Reported measurements

Experiments find that ZrN has a Vickers hardness of 1150 kgf/mm².